{"formula": "Ga0.48Al0.52As (indirect, Schottky barrier photoresponse, 300 K)", "source": "measured", "band gap [eV]": 1.9}
{"formula": "Cu2O (approximate value)", "source": "measured", "band gap [eV]": 2.2}
{"formula": "SiC (4H, from Varshni fit, 300 K)", "source": "measured", "band gap [eV]": 3.2}
{"formula": "Cu2CdSnSe4 (tetragonal)", "source": "measured", "band gap [eV]": 0.9}